Measured properties

- Pd81Si19 (amorphous): density (measured) 10.61 g/cm³
- BeO (theoretical (fully dense)): density (measured) 3 g/cm³
- Al2O3 (R-3c, corundum, 298 K): density (measured) 3.982 g/cm³
- CaF2 (fluorite, approximate, 298 K): density (measured) 3.18 g/cm³
- CoAs2 (monoclinic, 300 K): density (measured) 7.479 g/cm³
- Al2O3 (whisker, printed as relative density): density (measured) 3.96 g/cm³
- SrSO4 (celestine, specific gravity): density (measured) 4 g/cm³
- CsMnO4: density (measured) 3.597 g/cm³
- Ni11As8 (P41212, maucherite, calculated from X-ray cell): density (measured) 8.02 g/cm³
- Ca3Nb2O8: density (measured) 4.23 g/cm³
- Ge (given as specific gravity, 298 K): density (measured) 5.323 g/cm³
- Sn: density (measured) 7.307 g/cm³